| composition | magnetic order, lab-measured |
|---|---|
| Y3Co3Ni10B2 | ferromagnetic |
| NiPt (disordered) | ferromagnetic |
| Mn6N2.58 | antiferromagnetic |
| LaSr3Co2O8 (K2NiF4 type, semiconducting) | ferromagnetic |
| Ni54Fe19Ga27 (10M, 14M martensite) | ferromagnetic |
| MnPt (ordered) | antiferromagnetic |
| Er0.263Tb0.737 (polycrystal, planar ferromagnet) | ferromagnetic |
| K5V3F14 (P4/mnc, chiolite type) | ferrimagnetic |
| SrFeO3 | antiferromagnetic |
| Pb2CoTaO6 (perovskite) | antiferromagnetic |
| Fe2.25Mn0.75Si (powder, 4.2 K) | ferromagnetic |
| U0.95Th0.05Pt3 | antiferromagnetic |
| Fe7Si8O22(OH)2 (grunerite, ferromagnetic ribbons coupled antiferromagnetically, spins canted below 8 K) | antiferromagnetic |
| CeB6 (CsCl-type cubic, coexisting with antiferroquadrupolar order) | antiferromagnetic |
| Mn1.65Zn0.9Sn0.45O4 (I41/amd, hausmannite type) | ferrimagnetic |
| HoMnO3 (zero applied electric field) | antiferromagnetic |